Laboratory data

In the laboratory, UCuAs2 (tetragonal) shows a Curie temperature of 131 K.
In the laboratory, Ni43Mn44Co2Sn11 (polycrystal, austenite, Heusler, austenitic phase, arc-melted) shows a Curie temperature of 334 K.
In the laboratory, (Bi0.96Fe0.04)2Te3 (approximate, bulk Fe-doped) shows a Curie temperature of 12 K.
In the laboratory, Sr2VFeAsO3 (weak ferromagnetism of V 3d) shows a Curie temperature of 55 K.
According to lab measurements, Gd22Tb4Fe74 (amorphous, film) has a Curie temperature of 450 K.
According to lab measurements, Ce1.5Nd1.5Al (polycrystal, approximate, from resistivity drop) has a Curie temperature of 24 K.
According to lab measurements, Sr2CrWO6 (double perovskite) has a Curie temperature of 450 K.
According to lab measurements, Fe2.19N (ε) has a Curie temperature of 167 K.
According to lab measurements, GdCo12B6 (R-3m) has a Curie temperature of 161 K.
According to lab measurements, La0.75Na0.25MnO3 (polycrystal, rhombohedral, at 1 kOe) has a Curie temperature of 324 K.
In the laboratory, Eu3Fe5O12 shows a Curie temperature of 563 K.
According to lab measurements, Mg0.5Mn2.5O4 (spinel) has a Curie temperature of 20 K.
In the laboratory, Mn0.08Ga0.92As (F-43m, zinc blende, optimal Mn doping, p-type) shows a Curie temperature of 170 K.
According to lab measurements, Ni0.92Sn0.08 has a Curie temperature of 348 K.
In the laboratory, Ga0.949Mn0.051As (film, approximate, where remanence vanishes) shows a Curie temperature of 70 K.
In the laboratory, Ni50Mn25Ga23Fe2 (austenite, microwire, approximate value stated for whole Fe-doped series) shows a Curie temperature of 390 K.